ErCl3(H2O)6 (heat capacity extrapolated from below about 260 K to 298 K, 298 K) | experimental | standard entropy 95.3 cal/(mol K)
CaBr2 (298.15 K) | experimental | standard entropy 31 cal/(mol K)
PCl5 (298 K) | experimental | standard entropy 40.8 cal/(mol K)
Li2Si2O5 (298 K) | experimental | standard entropy 28.5 cal/(mol K)
ThN (298 K) | experimental | standard entropy 13.4 cal/(mol K)
Sm (298 K) | experimental | standard entropy 16.62 cal/(mol K)
Al2Si2O5(OH)4 (kaolinite, 298 K) | experimental | standard entropy 48.5 cal/(mol K)
PrO1.72 (298 K) | experimental | standard entropy 19.2 cal/(mol K)
Au (Fm-3m, fcc) | experimental | standard entropy 11.32 cal/(mol K)
CaTiO3 (orthorhombic, 298 K) | experimental | standard entropy 22.4 cal/(mol K)
Ca(NO3)2(H2O)3 (298 K) | experimental | standard entropy 76.3 cal/(mol K)
SbF3 (298 K) | experimental | standard entropy 30.4 cal/(mol K)
CoSi2 (Fm-3m, CaF2 type, 298 K) | experimental | standard entropy 15.3 cal/(mol K)
Sb2S3 (antimonite, 298 K) | experimental | standard entropy 42.65 cal/(mol K)
KHCO3 (298 K) | experimental | standard entropy 27.6 cal/(mol K)
Mg3Sb2 (298 K) | experimental | standard entropy 32.65 cal/(mol K)
LiF (Fm-3m, rock-salt) | experimental | standard entropy 8.523 cal/(mol K)
PuC0.88 (298 K) | experimental | standard entropy 17.3 cal/(mol K)
ThC2 (298 K) | experimental | standard entropy 16.4 cal/(mol K)
U3Si5 (298 K) | experimental | standard entropy 55.3 cal/(mol K)
Co (298 K) | experimental | standard entropy 7.2 cal/(mol K)
Na2S (298 K) | experimental | standard entropy 23.5 cal/(mol K)
VCl2 (CdI2 type, 298 K) | experimental | standard entropy 23.2 cal/(mol K)
CoAs (CoP type, 298 K) | experimental | standard entropy 15.4 cal/(mol K)